CuSCN
Gap: 3.5 eV

Cu₂PbGeS₄
Gap: 1.55 eV